Measured properties

Experiment gives Co0.9Fe2.1O4 (K1, extrapolated to infinite field, 298 K) a magnetic anisotropy constant of 0.3 MJ/m³.
Experiments find that NiFe2O4 (inverse spinel) has a magnetic anisotropy constant of -0.0062 MJ/m³.
Experiment gives Mn0.98Zn0.06Fe1.96O4 (200 K) a magnetic anisotropy constant of -0.0197 MJ/m³.
Experiment gives Ni0.8Fe0.2 (cubic, K1; 80% Ni, 298 K) a magnetic anisotropy constant of -0.00035 MJ/m³.
Experiment gives CoFe2O4 a magnetic anisotropy constant of 0.25 MJ/m³.
Experiments find that Fe80B20 (amorphous, in-plane anisotropy of melt-quenched ribbon, about 60 deg from ribbon axis, 298 K) has a magnetic anisotropy constant of 0.0028 MJ/m³.
Experiments find that CoFe2O4 (K1, typical value) has a magnetic anisotropy constant of 0.2 MJ/m³.